Experimental results

[measured] Ni (cubic, zero magnetic field, 298 K): elastic constant C44 = 122 GPa
[measured] BaTiO3 (4mm): elastic constant C44 = 54 GPa